Laboratory data

According to lab measurements, Pb(Mg0.3Nb0.6Ti0.1)O3 (film, thin film, at 1 kHz, along [001]) has a static permittivity of 2800.
In the laboratory, Al2O3 (R-3c, ceramic, corundum, at 1 MHz, 99.9% pure, 1-6 um grains, 298 K) shows a static permittivity of 9.8.
According to lab measurements, CaCO3 (calcite, along c) has a static permittivity of 8.
In the laboratory, Li3.04Mg2NbO6 (ceramic, at microwave frequency, nominal composition with excess Li) shows a static permittivity of 16.
According to lab measurements, Sr(Ga0.5Ta0.5)O3 (ceramic, at microwave frequency) has a static permittivity of 27.
According to lab measurements, CdS (P63mc, wurtzite, from infrared reflectivity analysis, along c) has a static permittivity of 8.9.
According to lab measurements, La0.1Li0.1NaBa1.8Nb5O15 (orthorhombic tungsten bronze, along c, 298 K) has a static permittivity of 710.
In the laboratory, CdTe (300 K) shows a static permittivity of 10.
According to lab measurements, InAs (300 K) has a static permittivity of 14.
In the laboratory, CdSe (along c, 100 K) shows a static permittivity of 9.3.
According to lab measurements, Ta2O5 (amorphous, film, at 100 kHz, annealed at 600 C) has a static permittivity of 30.
In the laboratory, TiO2 (P42/mnm, rutile, microwave substrate) shows a static permittivity of 90.
In the laboratory, Al2O3 (ruby, ruby (Cr-doped), at 10 kHz, along c, 290 to 295 K) shows a static permittivity of 11.
According to lab measurements, Ge (low frequency) has a static permittivity of 16.
According to lab measurements, Nb2O5 (B, 70 Hz to 100 MHz, along c, 298 K) has a static permittivity of 35.
According to lab measurements, BeO (ceramic, approximate, microwave) has a static permittivity of 6.6.
According to lab measurements, KIO3 (small-signal, along c, 298 K) has a static permittivity of 20.
According to lab measurements, Ca0.66La0.34Ti0.66Al0.34O3 (ceramic, at microwave frequency) has a static permittivity of 44.
According to lab measurements, BaHf0.5Ti0.5O3 (film, cubic) has a static permittivity of 90.
In the laboratory, HgSe (10^4-10^6 Hz, 298 K) shows a static permittivity of 26.
In the laboratory, Pb5Ge3O11 (constant stress (unclamped), along polar axis, along c) shows a static permittivity of 40.
According to lab measurements, BaTiO3 (ceramic, at 1 MHz, weak field, 298 K) has a static permittivity of 2200.
In the laboratory, ZnO (unclamped (constant stress), 33 component, along c) shows a static permittivity of 11.
In the laboratory, Pb0.5Ca0.5Li0.25Nb0.75O3 (ceramic, microwave frequency) shows a static permittivity of 78.